Laboratory data

Researchers measured Cd (A3, for Cd-Cd, 293 K) and found that its bond length is 2.979 Å.